- In2Se3 (298 K): formation enthalpy (experimental) -82 kcal/mol
- BiBr3 (298 K): formation enthalpy (experimental) -66 kcal/mol
- P4O10 (hexagonal (H form), 298 K): formation enthalpy (experimental) -713 kcal/mol
- BaBr2: formation enthalpy (experimental) -174 kcal/mol
- (UO2)3(PO4)2(H2O)4 (298 K): formation enthalpy (experimental) -1610 kcal/mol
- MnO (298 K): formation enthalpy (experimental) -96 kcal/mol
- NH4H2AsO4 (298 K): formation enthalpy (experimental) -251 kcal/mol
- Rb2CO3: formation enthalpy (experimental) -270 kcal/mol